Values from experiment

| composition | thermal conductivity [W/(cm K)], experimental |
|---|---|
| ZnO (ceramic, sintered, density 5.20 g/cm3, 413.2 K) | 0.182 |